Reported measurements

As measured, SiC (film, 4H, donor, cubic site, extrapolated to zero doping, for N) is found to have a defect level below the conduction band of 124 meV.

GaAs (donor, As site, low temperature, for Se) was studied experimentally, and its defect level below the conduction band equals 5.8 meV.